Reported measurements

## Ar (Fm-3m, fcc, for Ar-Ar)
Measured results
bond length: 3.8 Å

## YC2 (C2 dumbbell, for C-C)
Measured results
bond length: 1.271 Å

## N4P4Cl8 (K form, exocyclic bond, for P-Cl)
Measured results
bond length: 1.991 Å

## Cs11O3 (P21/c, mean, Cs coordinated by two O, for Cs-O)
Measured results
bond length: 2.89 Å